- Bi (polycrystal, cast, 293 to 544 K): linear thermal expansion coefficient (lab-measured) 13 10⁻⁶/K
- BaTh(VO4)2 (monoclinic, along b, 573 K): linear thermal expansion coefficient (lab-measured) 7.5 10⁻⁶/K
- Zr0.9Cu0.1V1.6P0.4O6.9 (ceramic, cubic, mean above 370 K): linear thermal expansion coefficient (lab-measured) -4.9 10⁻⁶/K
- Zn (hexagonal, along c, 293 to 673 K): linear thermal expansion coefficient (lab-measured) 59 10⁻⁶/K
- U (orthorhombic, along c): linear thermal expansion coefficient (lab-measured) 22 10⁻⁶/K
- Al (344 K): linear thermal expansion coefficient (lab-measured) 23 10⁻⁶/K
- KNbO3 (along b, 273 to 383 K): linear thermal expansion coefficient (lab-measured) 14 10⁻⁶/K
- Mg (P63/mmc, hcp, along c, 288 to 308 K): linear thermal expansion coefficient (lab-measured) 27 10⁻⁶/K
- CaSiO3 (wollastonite, mean linear): linear thermal expansion coefficient (lab-measured) 10 10⁻⁶/K
- PrBaCo2O5 (double perovskite, oxygen excess, O5+delta): linear thermal expansion coefficient (lab-measured) 25 10⁻⁶/K
- CuI (300 K): linear thermal expansion coefficient (lab-measured) 15 10⁻⁶/K
- MgO (298 to 1273 K): linear thermal expansion coefficient (lab-measured) 15 10⁻⁶/K